BiCuSeO (3.4e+17 carriers per cm³, undoped, p-type, Hall, 873 K) by measurement -> hole mobility 323 cm²/(V s)
GaSb (1.2e+17 carriers per cm³, p-type, 300 K) by measurement -> hole mobility 680 cm²/(V s)
ZnTe (F-43m, zincblende, intrinsic, 300 K) by measurement -> hole mobility 110 cm²/(V s)
Si0.7Ge0.3 (film, 2.9e+20 carriers per cm³, degenerately boron-doped, MBE-grown on Si, Hall, 300 K) by measurement -> hole mobility 23.7 cm²/(V s)
GaN (film, p-type, Mg-doped, MOCVD, thermally annealed in nitrogen, 298 K) by measurement -> hole mobility 10 cm²/(V s)
Si (highest experimental value, Hall, 300 K) by measurement -> hole mobility 425 cm²/(V s)
Cu2O (film, 1.5e+16 carriers per cm³, cuprite, p-type, 230 nm thick film, Hall, 298 K) by measurement -> hole mobility 5.2 cm²/(V s)
Cu2O (film, 2e+16 carriers per cm³, cuprite, p-type, 140 nm thick film, Hall, 298 K) by measurement -> hole mobility 4.3 cm²/(V s)
SiC (P63mc, 4.8e+15 carriers per cm³, 6H, p-type, Al-doped, Hall) by measurement -> hole mobility 87 cm²/(V s)
GaAs (zincblende, 300 K) by measurement -> hole mobility 420 cm²/(V s)
C (Fd-3m, diamond, natural diamond, low field, drift, 298 K) by measurement -> hole mobility 2100 cm²/(V s)
ZnTe (F-43m, zincblende) by measurement -> hole mobility 130 cm²/(V s)
C (Fd-3m, film, 6.8e+14 carriers per cm³, diamond, B-doped, polycrystalline film, 298 K) by measurement -> hole mobility 47.8 cm²/(V s)
GaN (film, 2.8e+17 carriers per cm³, p-type, Mg and Si codoped, on sapphire, 298 K) by measurement -> hole mobility 6.5 cm²/(V s)
Cu2O (film, p-type, pulsed laser deposited, Hall) by measurement -> hole mobility 90 cm²/(V s)
InAs (F-43m, zincblende, low doping, about 1e15 cm-3, 298 K) by measurement -> hole mobility 450 cm²/(V s)